Experimental results

- SnO2 (n-type): band gap (experimental) 3.7 eV
- BeTe: band gap (experimental) 2.8 eV
- GaAs (bulk gap): band gap (experimental) 1.45 eV
- CdSnP2 (I-42d, chalcopyrite): band gap (experimental) 1.15 eV